Q: What effective paramagnetic moment has been measured for VI2 (P-3m1, CdI2 type, for V, 288 K)?
A: 3.2 μB.

Q: What effective paramagnetic moment has been measured for Ce (Fm-3m, γ (fcc), approximate local moment, for Ce)?
A: 2.5 μB.

Task: give the experimental result for Eu0.25Ca0.75Fe2As2 (I4/mmm, ThCr2Si2 type, Curie-Weiss fit above SDW transition, 0.5 T, for Eu).
Answer: effective paramagnetic moment 8 μB

Task: give the experimental result for EuOs4Sb12 (filled skutterudite, for Eu).
Answer: effective paramagnetic moment 7.3 μB

Q: What effective paramagnetic moment has been measured for Ce3Al (for Ce)?
A: 2.5 μB.

Q: What effective paramagnetic moment has been measured for SmFe4Sb12 (polycrystal, filled skutterudite, per formula unit, from room-temperature susceptibility, sample probably Sm-deficient, for Sm, 298 K)?
A: 1.6 μB.

Task: give the experimental result for Fe0.009Au0.991 (spin-glass alloy, clusters may enhance moment, for Fe).
Answer: effective paramagnetic moment 3.4 μB

Q: What effective paramagnetic moment has been measured for V5O9 (metallic phase above 135 K, for V)?
A: 2.1 μB.

Task: give the experimental result for MnF4 (for Mn).
Answer: effective paramagnetic moment 3.8 μB

Task: give the experimental result for Al9Mn3Si (β, for Mn).
Answer: effective paramagnetic moment 1.1 μB

Q: What effective paramagnetic moment has been measured for Eu (metal, paramagnetic state, for Eu)?
A: 8.3 μB.

Q: What effective paramagnetic moment has been measured for YBa2Cu2CoO7.2 (tetragonal 1-2-3, 33% Co substituted for Cu, for Co)?
A: 2.8 μB.

Q: What effective paramagnetic moment has been measured for LiFePO4 (Pnma, powder, olivine, hydrothermal sample, under 1% Li vacancies, ferrimagnetic impurity contribution subtracted, for Fe)?
A: 5.4 μB.

Task: give the experimental result for NdRh4P8Ge4 (Im-3, filled skutterudite, for Nd, 100 to 200 K).
Answer: effective paramagnetic moment 2.6 μB

Task: give the experimental result for V0.875S (for V).
Answer: effective paramagnetic moment 3.8 μB

Q: What effective paramagnetic moment has been measured for K2UF6 (for U)?
A: 3.5 μB.

Q: What effective paramagnetic moment has been measured for Sm2(SO4)3(H2O)8 (mean moment at 300 K, for Sm, 300 K)?
A: 1.7 μB.

Q: What effective paramagnetic moment has been measured for Cs3CoCl5 (corrected for diamagnetism and TIP, Curie-Weiss, for Co, 74.1 K)?
A: 4.5 μB.

Task: give the experimental result for NaMnF3 (Pnma, distorted perovskite, for Mn, 300 K).
Answer: effective paramagnetic moment 5.2 μB

Task: give the experimental result for V2O3 (paramagnetic phase, high-temperature susceptibility, for V).
Answer: effective paramagnetic moment 2.7 μB

Q: What effective paramagnetic moment has been measured for Ti(NH3)6Cl3 (for Ti, 300 K)?
A: 1.8 μB.

Q: What effective paramagnetic moment has been measured for CeS1.39 (I-43d, Th3P4 type, for Ce, 60 to 300 K)?
A: 2.5 μB.

Task: give the experimental result for LaNi4B (modified Curie-Weiss fit, La assumed non-magnetic, for Ni).
Answer: effective paramagnetic moment 0.17 μB

Task: give the experimental result for U3Si5 (P6/mmm, AlB2 type, for U).
Answer: effective paramagnetic moment 3.4 μB